Measured properties

Measurements on MgF2 (polycrystal, hot-pressed, 452 K) yield a thermal conductivity of 10.88 W/(m K). By experiment, one obtains for Ni0.889Cr0.111 (composition converted from weight %, 373.15 K) a thermal conductivity of 18.957 W/(m K). By experiment, one obtains for SiC (ceramic, 293 K) a thermal conductivity of 50 W/(m K). By experiment, one obtains for Nd (polycrystal, 600 K) a thermal conductivity of 18 W/(m K). By experiment, one obtains for K2Bi6.4Sb1.6Se13 (total, oriented ingot, not corrected for radiation loss, 298 K) a thermal conductivity of 1.2 W/(m K). By experiment, one obtains for Si (300 K) a thermal conductivity of 148 W/(m K). Measurements on AlN (ceramic, typical value) yield a thermal conductivity of 230 W/(m K). By experiment, one obtains for SrTiO3 (250 K) a thermal conductivity of 12.5 W/(m K). Measurements on MgCl2(H2O)6 (363 K) yield a thermal conductivity of 0.694 W/(m K). Measurements on Mo (298 K) yield a thermal conductivity of 140 W/(m K). By experiment, one obtains for Al2O3 (ceramic, >99.7% pure, with MgO, density 3.65-3.89 g/cm3, 298 K) a thermal conductivity of 30 W/(m K). Measurements on CoSi2 (polycrystal, 80 K) yield a thermal conductivity of 72 W/(m K). Measurements on Sb2Te3 (film, total, PVD film, 298 K) yield a thermal conductivity of 3.5 W/(m K). Measurements on Be (1273 K) yield a thermal conductivity of 69 W/(m K). By experiment, one obtains for BaO (200 K) a thermal conductivity of 3.8 W/(m K). By experiment, one obtains for Cu (cubic close-packed, 300 K) a thermal conductivity of 400 W/(m K). By experiment, one obtains for Bi (undoped, along a, 300 K) a thermal conductivity of 10 W/(m K). Measurements on HgSe (2.1e+17 carriers per cm³, n-type, carriers at 4.2 K, 80 K) yield a thermal conductivity of 11 W/(m K). Measurements on Al2O3 (R-3c, α, corundum, undoped, along a) yield a thermal conductivity of 30 W/(m K). Measurements on Al (approximate value, 300 K) yield a thermal conductivity of 220 W/(m K). By experiment, one obtains for WC (ceramic, 1373 K) a thermal conductivity of 43.3 W/(m K). By experiment, one obtains for Sb2Te3 (R-3m, rhombohedral) a thermal conductivity of 2.2 W/(m K). Measurements on HfC (1873 K) yield a thermal conductivity of 30 W/(m K). By experiment, one obtains for Si3N4 (ceramic, typical recommended value, 1273 K) a thermal conductivity of 18.5 W/(m K).